Measured properties

Task: give the experimental result for Fe0.545Cr0.455 (bcc, average field, annealed at 1173 K, for Fe).
Answer: hyperfine field 23.5 T

Task: give the experimental result for Fe23B6 (smaller of two reported fields, approximate, for Fe).
Answer: hyperfine field 23.8 T

Q: What hyperfine field has been measured for MgFe2O4 (Fd-3m, ceramic, spinel, tetrahedral (A) site, bulk value, inversion degree 0.91, for Fe, 3 K)?
A: 50.99 T.

Q: What hyperfine field has been measured for Fe1.80Sn0.20O3 (powder, corundum-related alpha-Fe2O3 type, second sextet, Fe3+ near Sn4+, for Fe, 298 K)?
A: 46.5 T.

Q: What hyperfine field has been measured for Ca0.5La0.5FeO2.618 (powder, perovskite, tetrahedral Fe3+, S=5/2, 18% component, for Fe)?
A: 44.1 T.

Task: give the experimental result for FeSn (P6/mmm, B35, for Fe, 77 K).
Answer: hyperfine field 15.2 T

Task: give the experimental result for Fe (dilute impurity in iron host, for Pt).
Answer: hyperfine field 128 T

Task: give the experimental result for Y3Fe5O12 (garnet, tetrahedral site, for Fe).
Answer: hyperfine field 39 T

Task: give the experimental result for YCo4B (R site, for Y, 4.2 K).
Answer: hyperfine field 4.8 T

Task: give the experimental result for Ce3Fe25Cr4 (Fe site type 2, for Fe, 4.2 K).
Answer: hyperfine field 22.3 T

Task: give the experimental result for Tm3Fe5O12 (garnet, low-field Tm c-site, in external field, for Tm).
Answer: hyperfine field 17 T

Task: give the experimental result for Fe3O4 (tetrahedral Fe3+ site, for Fe, 50 K).
Answer: hyperfine field 51 T

Q: What hyperfine field has been measured for SrRuO3 (perovskite, for Ru, 4.2 K)?
A: 35.2 T.

Task: give the experimental result for Fe (Im-3m, powder, bcc, component in ball-milled powder mixture, for Fe, 298 K).
Answer: hyperfine field 33 T

Q: What hyperfine field has been measured for Fe (dilute impurity in iron host, for Ra)?
A: 12.7 T.

Q: What hyperfine field has been measured for CuFeS2 (powder, chalcopyrite, in flotation concentrate, for Fe, 300 K)?
A: 35.5 T.

Q: What hyperfine field has been measured for FeGe (powder, hexagonal, for Fe, 390 K)?
A: 5.2 T.

Q: What hyperfine field has been measured for SrFe10O19 (P63/mmc, powder, magnetoplumbite, 4f2 site, nominal Fe-deficient composition, for Fe, 298 K)?
A: 50.8 T.

Task: give the experimental result for GdCo2 (dilute 140Ce probe on Gd site, for Ce, 8 K).
Answer: hyperfine field 24.6 T

Task: give the experimental result for LaOFeAs (As site, magnetically ordered state, for As, 2.2 K).
Answer: hyperfine field 1.6 T

Task: give the experimental result for BaFe10Mn2O19 (hexaferrite, 12k site, for Fe, 80 K).
Answer: hyperfine field 49.6 T

Task: give the experimental result for Fe0.88N0.12 (α' martensite, site I (first Fe neighbour of N), virgin martensite, for Fe).
Answer: hyperfine field 31.6 T

Q: What hyperfine field has been measured for Y1.5Gd1.5Al0.6Cr0.6Fe3.8O12 (Ia-3d, powder, garnet, octahedral (a) site, for Fe, 298 K)?
A: 43 T.

Q: What hyperfine field has been measured for FeOOH (goethite, weathering product in bulk meteorite sample, for Fe, 300 K)?
A: 38 T.

Task: give the experimental result for Zn0.6Fe2.4O4 (powder, spinel, octahedral B site, average of field distribution, fine co-precipitated powder, for Fe, 298 K).
Answer: hyperfine field 33.1 T

Q: What hyperfine field has been measured for KFe3(OH)6(SO4)2 (jarosite, for Fe, 4.2 K)?
A: 47 T.

Task: give the experimental result for BaFe11MnO19 (powder, hexaferrite, 12k site, component 2, for Fe, 300 K).
Answer: hyperfine field 39.5 T

Task: give the experimental result for Fe2O3 (maghemite, one of two components resolved in external magnetic field, site not assigned, for Fe).
Answer: hyperfine field 49.9 T

Task: give the experimental result for Fe2O3 (hematite, hematite in coal coke, NaOH-treated, for Fe, 298 K).
Answer: hyperfine field 50.98 T

Q: What hyperfine field has been measured for Fe3O4 (spinel, octahedral B site, Fe2.5+, single-sextet fit, for Fe, 298 K)?
A: 46 T.

Task: give the experimental result for FeF3 (low-temperature saturated value, for Fe).
Answer: hyperfine field 62.2 T

Q: What hyperfine field has been measured for Y2Fe17 (P63/mmc, Th2Ni17 type, 12j site, averaged over subspectra, for Fe, 85 K)?
A: 28.9 T.